Q: What superconducting temperature has been measured for Pb0.7Gd0.3Mo6S8 (polycrystal, Chevrel, nominal composition, minor impurity phases)?
A: 7.4 K.

Task: give the experimental result for MgB2 (polycrystal, undoped in-situ powder-in-tube tape, minor MgO).
Answer: superconducting temperature 36 K

Task: give the experimental result for Al.
Answer: superconducting temperature 1.2 K

Task: give the experimental result for V3In (Pm-3n, film, Cr3Si type, transition midpoint, diffusion coating on vanadium).
Answer: superconducting temperature 14 K

Q: What superconducting temperature has been measured for MgB2 (film, MBE-grown film, best value)?
A: 37 K.

Q: What superconducting temperature has been measured for ThAl3?
A: 0.75 K.

Task: give the experimental result for LaRu4As12 (Im-3, filled skutterudite).
Answer: superconducting temperature 10 K

Q: What superconducting temperature has been measured for Y0.18La0.24Nd0.14Sm0.14Eu0.15Gd0.15Ba2Cu3O7 (Pmmm, layered Pmmm, oxygen content 7-d)?
A: 93 K.

Task: give the experimental result for (Mo0.6Ru0.4)84B16 (amorphous).
Answer: superconducting temperature 6.4 K

Q: What superconducting temperature has been measured for GeTe (maximum over hole concentration, p-type)?
A: 0.53 K.

Task: give the experimental result for Ta.
Answer: superconducting temperature 4.3 K

Task: give the experimental result for Y0.8Ca0.2Ba2Cu4O8 (polycrystal, 1-2-4, onset, nominal composition, O2-HIP at 980 C, only 1.3% superconducting volume fraction).
Answer: superconducting temperature 90 K

Q: What superconducting temperature has been measured for Cr3Os (Pm-3n, A15)?
A: 4.7 K.

Q: What superconducting temperature has been measured for Y2AlGe3?
A: 4.5 K.

Q: What superconducting temperature has been measured for FeTe0.5Se0.5 (polycrystal, onset, zero field, sample with impurity phases)?
A: 14 K.

Q: What superconducting temperature has been measured for V3Pb (Pm-3n, A15)?
A: 3.7 K.

Q: What superconducting temperature has been measured for PbMo6S8 (Chevrel phase)?
A: 13 K.

Task: give the experimental result for La1.85Sr0.15CuO4 (ceramic, midpoint).
Answer: superconducting temperature 39 K

Task: give the experimental result for Bi2Sr2CaCu2O8 (tetragonal, maximum reported Tc).
Answer: superconducting temperature 95 K

Q: What superconducting temperature has been measured for La1.7Ca0.3CuO4 (onset, nominal oxygen content)?
A: 25 K.

Task: give the experimental result for YBa2Cu3O7 (ceramic, orthorhombic 123, zero resistance; oxygen content 7-delta).
Answer: superconducting temperature 90 K

Task: give the experimental result for AlSr2Ca4Cu5O13 (Al-1245, high-pressure synthesis, oxygen content nominal).
Answer: superconducting temperature 83 K

Task: give the experimental result for La0.83Ba1.66Cu3O7 (La-123 structure).
Answer: superconducting temperature 48 K

Q: What superconducting temperature has been measured for YBa2Cu3O6.52?
A: 59 K.

Q: What superconducting temperature has been measured for Nb3Ge0.83Si0.17 (Pm-3n, film, A15, midpoint, before room-temperature aging)?
A: 22 K.

Task: give the experimental result for Hg0.7Cr0.3Sr2Ca4Cu5O12.15 (polycrystal, 1245, onset, nominal composition, synthesised at 6 GPa).
Answer: superconducting temperature 45 K

Q: What superconducting temperature has been measured for Bi2Sr2CaCu2O8 (polycrystal, Bi 2-1-2-2, zero resistance)?
A: 91 K.

Q: What superconducting temperature has been measured for Nd1.85Ce0.15CuO4 (film, zero resistivity, vacuum-reduced, slightly oxygen deficient)?
A: 22 K.

Q: What superconducting temperature has been measured for Nb0.471Ti0.223Zr0.306 (Im-3m, β (bcc))?
A: 9.7 K.

Q: What superconducting temperature has been measured for V3Si0.76Be0.24 (Pm-3n, Cr3Si type)?
A: 16 K.

Task: give the experimental result for Tl2CaBa2Cu2O8 (zero resistivity).
Answer: superconducting temperature 110 K

Task: give the experimental result for Be (amorphous, film, condensed amorphous phase).
Answer: superconducting temperature 10 K